CdTl₂Se₄ is a semiconductor whose bandgap is approximately 0.84 eV.

How wide is the bandgap in Cd₄SiSe₆? It's 1.95 eV.